formula & method & Debye temperature [K] \\
\hline
Mn2SiO4 (elastic, 700 K) & experiment & 515 \\
HoB12 (diffraction) & experiment & 870 \\
Ce1.5Nd1.5Al (polycrystal, approximate, fit below 20 K, calorimetric) & experiment & 180 \\
Be (elastic) & experiment & 1460 \\
Zn (low-temperature value, T < theta/100, calorimetric) & experiment & 310 \\
Mo2B (calorimetric) & experiment & 478 \\
Tb (α′, at 0 K, calorimetric) & experiment & 170 \\
Ba0.6K0.4BiO3 (calorimetric) & experiment & 325 \\
CaTiO3 (perovskite, from room-temperature mean sound velocity, elastic) & experiment & 750 \\
U (calorimetric) & experiment & 222 \\
KCl (from low-temperature heat capacity at T, calorimetric, 3 K) & experiment & 227 \\
Al2O3 (elastic, 298 K) & experiment & 1040 \\
Li (low-temperature limit, calorimetric) & experiment & 369 \\
SrCl2 (Fm-3m, fluorite, from Hill average velocities, elastic, 300 K) & experiment & 236 \\
AgInTe2 (extrapolated to 0 K) & experiment & 156 \\
La2C3 & experiment & 189 \\
Mg (low-temperature limit, calorimetric) & experiment & 403 \\
Cu (bulk sample, X-ray Debye temperature, diffraction) & experiment & 322 \\
InSb (F-43m, polycrystal, zincblende, calorimetric, 110 K) & experiment & 241 \\
In (tetragonal, calorimetric, 0 K) & experiment & 108 \\
Zr (calorimetric) & experiment & 310 \\
Na (Debye fit where heat capacity is half the Dulong-Petit value, calorimetric) & experiment & 150 \\
TlCl (from elastic constants, elastic) & experiment & 125 \\
Mn & experiment & 418 \\